Q: What density has been measured for Mg4Al2(OH)12CO3(H2O)3 (R-3m, hydrotalcite)?
A: 2090 kg/m³.

Q: What density has been measured for Eu (polycrystal, 400 K)?
A: 5190 kg/m³.